Experimental results

In the laboratory, Sn (heat of sublimation, 298 K) shows a cohesive energy of 72 kcal/mol.
In the laboratory, Sn (heat of formation of monatomic gas) shows a cohesive energy of 72 kcal/mol.
According to lab measurements, Sc (enthalpy of formation of gaseous atoms) has a cohesive energy of 90 kcal/mol.
According to lab measurements, Mg (heat of sublimation, 0 K) has a cohesive energy of 36 kcal/mol.
In the laboratory, Ti (sublimation enthalpy at 25 C, 298 K) shows a cohesive energy of 112.1 kcal/mol.
According to lab measurements, Sb (enthalpy of atomization at 298 K, 298 K) has a cohesive energy of 63.2 kcal/mol.
According to lab measurements, Co (standard enthalpy of atomization at 298 K, 298 K) has a cohesive energy of 105 kcal/mol.
According to lab measurements, NaCl (total bonding energy per mole of formula units) has a cohesive energy of 153 kcal/mol.
According to lab measurements, Rb (heat of evaporation of the metal to atoms, as used in Born-Haber cycle) has a cohesive energy of 20.51 kcal/mol.
According to lab measurements, Ni (300 K) has a cohesive energy of 102 kcal/mol.
According to lab measurements, Np has a cohesive energy of 113 kcal/mol.
In the laboratory, Ce (heat of vaporization at 0 K) shows a cohesive energy of 101.1 kcal/mol.
According to lab measurements, Be (298 K) has a cohesive energy of 78 kcal/mol.
In the laboratory, Sr (heat of atomisation at 298 K, 298 K) shows a cohesive energy of 39 kcal/mol.
According to lab measurements, Ga (sublimation enthalpy at 298 K, 298 K) has a cohesive energy of 65 kcal/mol.
According to lab measurements, C (graphite, enthalpy of atomisation at 0 K, 0 K) has a cohesive energy of 169.99 kcal/mol.